Experimental results

| compound | shear modulus [GPa], lab-measured |
|---|---|
| MgF2 | 53.9 |